Values from experiment

TiCl3 (α, effective moment at the stated temperature, for Ti, 300 K) by measurement -> effective paramagnetic moment 1.3 μB
Rb2TbO3 (Rb2PbO3 type, for Tb) by measurement -> effective paramagnetic moment 7.9 μB
Er (powder, for Er) by measurement -> effective paramagnetic moment 9.5 μB
DyIrSi3 (for Dy) by measurement -> effective paramagnetic moment 10 μB